composition, source, heat capacity [cal/(mol K)]
Mg(NO3)2 (298 K), measured, 34
"Fe2O3 (R-3c, hematite, 298 K)", measured, 25
MgB4 (293 K), measured, 17
SnS2 (298 K), measured, 17
MnSiO3 (298 K), measured, 21
SnO (292.5 K), measured, 11
Na3PO4 (298.15 K), measured, 37
Nb2N (293 K), measured, 16
CoS0.89 (293 K), measured, 11
"Ca10(PO4)6(OH)2 (wet-prepared, calcined at 950 C, 298.16 K)", measured, 184
"Zn(OH)2 (mean over the temperature range, 290 to 323 K)", measured, 18
Zn3N2 (298 K), measured, 26
"Hf (hexagonal, 298 K)", measured, 6.2
"CaAl2Si2O8 (hexagonal, 298 K)", measured, 50
Ag2HgI4 (298 K), measured, 47
Ce2(SO4)3(H2O)5 (298 K), measured, 132
"HgO (red, 298 K)", measured, 11